Measurements on TaC0.994 (polycrystal, hot-pressed, adjusted to zero porosity, 298 K) yield a bulk modulus of 345 GPa.
By experiment, one obtains for Al63Cu24Fe13 (powder, icosahedral quasicrystal, Murnaghan EOS fit, 298 K) a bulk modulus of 113.7 GPa.
Measurements on KBr (Fm-3m, rock salt, from stiffness constants) yield a bulk modulus of 15.1 GPa.
Measurements on PbTe (Fm-3m, NaCl-type, adiabatic, 298 K) yield a bulk modulus of 39.76 GPa.